{"formula": "SiO2 (FER zeolite, microporous zeolite)", "source": "measured", "Young's modulus [GPa]": 49.4}
{"formula": "Be (300 K)", "source": "measured", "Young's modulus [GPa]": 280}
{"formula": "U (polycrystal, α, extruded, 298 K)", "source": "measured", "Young's modulus [GPa]": 202}
{"formula": "V (isotropic)", "source": "measured", "Young's modulus [GPa]": 127.6}
{"formula": "Al (fcc)", "source": "measured", "Young's modulus [GPa]": 65}
{"formula": "Si (polycrystal, 2 um thick polysilicon film)", "source": "measured", "Young's modulus [GPa]": 130}
{"formula": "Au (bulk material)", "source": "measured", "Young's modulus [GPa]": 74}
{"formula": "TiZrNbTa1.62 (polycrystal, as-cast, arc-melted)", "source": "measured", "Young's modulus [GPa]": 93}
{"formula": "Al2O3", "source": "measured", "Young's modulus [GPa]": 345}
{"formula": "Dy (298 K)", "source": "measured", "Young's modulus [GPa]": 61.4}
{"formula": "Si3N4 (whiskers, along fibre)", "source": "measured", "Young's modulus [GPa]": 380}
{"formula": "Mo (metal wire)", "source": "measured", "Young's modulus [GPa]": 310}
{"formula": "Ho (low reliability)", "source": "measured", "Young's modulus [GPa]": 67.1}
{"formula": "MgO (polycrystal)", "source": "measured", "Young's modulus [GPa]": 332}
{"formula": "Pd (99.9% purity, 773 K)", "source": "measured", "Young's modulus [GPa]": 117}
{"formula": "Mg (tensile)", "source": "measured", "Young's modulus [GPa]": 44}